Laboratory data

Mg2Ge (cubic, 298 K) by measurement -> density 3.09 g/cm³
NH3 (solid, 88.1 K) by measurement -> density 0.836 g/cm³
Mg2SiO4 (298 K) by measurement -> density 3.21 g/cm³
Hg(CN)2 (specific gravity, 295 K) by measurement -> density 4.003 g/cm³
Tm2O3 (cubic, theoretical density) by measurement -> density 8.83 g/cm³
KrF2 (solid) by measurement -> density 3.24 g/cm³
B2O3 (normal trigonal BO3 network form) by measurement -> density 2.56 g/cm³
CrF2 (monoclinic) by measurement -> density 3.79 g/cm³
Al3Ti by measurement -> density 3.36 g/cm³
CaCuSi4O10 (cuprorivaite) by measurement -> density 3.06 g/cm³
Mg (P63/mmc, hcp, printed as specific gravity, 293 K) by measurement -> density 1.74 g/cm³
Pt (hard platinum) by measurement -> density 21.4 g/cm³
LiI (lithium-6 isotope, Eu-doped scintillator) by measurement -> density 4.06 g/cm³
KMg3AlSi3O10F2 (monoclinic fluorphlogopite) by measurement -> density 2.85 g/cm³
ThN (Fm-3m, NaCl type) by measurement -> density 11.9 g/cm³
Ca5Si6O16(OH)2(H2O)7 (Cc, 14 Å tobermorite, plombièrite-2M (MDO2), c-unique monoclinic cell, gamma 123.25 deg) by measurement -> density 2.228 g/cm³
CdSiP2 (I-42d, chalcopyrite) by measurement -> density 4 g/cm³
Mg1.8Fe0.2SiO4 (Pnma, olivine, 1000 K) by measurement -> density 3.275 g/cm³
Cu2ZnSnSe4 (I-42m, stannite, 300 K) by measurement -> density 5.675 g/cm³
Na2SO4 (printed as specific gravity) by measurement -> density 2.7 g/cm³
Se (given as specific gravity) by measurement -> density 4.82 g/cm³
Ni3S4 (polydymite, 298 K) by measurement -> density 4.746 g/cm³
NH4NO3 (tetragonal, stable 84 to 125 C) by measurement -> density 1.666 g/cm³
Nb2AlC (211 MAX phase) by measurement -> density 6.44 g/cm³